Reported measurements

CuInS2 (I-42d, tetragonal) | measured | unit cell a = 5.517 Å, c = 11.122 Å
ZrAl2 (P63/mmc, C14) | measured | unit cell a = 5.271 Å, c = 8.758 Å
HoBa2Cu4O8 | measured | unit cell a = 3.855 Å, b = 3.874 Å, c = 27.295 Å
RbClO4 (H0_5 type (cubic), 583 K) | measured | unit cell a = 7.7 Å
PrBa2Cu2.4Ga0.6O7 (ceramic, oxygen content 7-δ) | measured | unit cell a = 3.92 Å, b = 3.934 Å, c = 11.697 Å
Sr2NiTeO6 (powder, monoclinic double perovskite, nanocrystalline, 77 nm crystallites, 292 K) | measured | unit cell a = 9.663 Å, b = 5.613 Å, c = 5.583 Å
SiO2 (coesite) | measured | unit cell a = 7.173 Å, b = 12.328 Å, c = 7.175 Å
UO2 (Fm-3m, cubic) | measured | unit cell a = 5.46 Å
Mn (β, 1023 K) | measured | unit cell a = 6.47 Å
K2(UO2)2(AsO4)2(H2O)6 (P4/ncc, abernathyite) | measured | unit cell a = 7.176 Å, c = 18.126 Å
RbPr(SO4)2(H2O)4 (powder) | measured | unit cell a = 6.649 Å, b = 18.99 Å, c = 8.756 Å
Mg2Sn (cF12) | measured | unit cell a = 6.76 Å
TaTe4 (P4cc, powder) | measured | unit cell a = 6.515 Å, c = 6.815 Å
Nb0.77Sn0.23 (Pm-3n, A15, 10 K) | measured | unit cell a = 5.277 Å
Mn (P4132, β, cubic (A13), 298 K) | measured | unit cell a = 6.315 Å
La0.75Sr0.25Mn0.5Cr0.2Ti0.3O3 (R-3c, powder, rhombohedral perovskite, 298 K) | measured | unit cell a = 5.514 Å, c = 13.452 Å
Ca2(HPO3OH)(SO4)(H2O)4 (ardealite) | measured | unit cell a = 5.72 Å, b = 30.95 Å, c = 6.26 Å
Fe11S12 (6C pyrrhotite, hexagonal cell, possibly orthorhombic) | measured | unit cell a = 6.892 Å, c = 34.476 Å
Li5TiAs3 (Fm-3m, fluorite type) | measured | unit cell a = 6.14 Å
Np (β, tetragonal, 585 K) | measured | unit cell a = 4.895 Å, c = 3.386 Å
KMnCl3(H2O)2 (triclinic) | measured | unit cell a = 6.49 Å, b = 6.91 Å
Na2Zn(SO4)2(H2O)4 (monoclinic) | measured | unit cell a = 11.05 Å, b = 8.23 Å, c = 5.54 Å
Hg3AsS4Cl (hexagonal) | measured | unit cell a = 7.451 Å, c = 9.003 Å
KAl3Si3O11 (dehydroxylated muscovite, muscovite calcined at 1095 C, refined with triclinic cell) | measured | unit cell a = 5.234 Å, b = 9.133 Å, c = 20.21 Å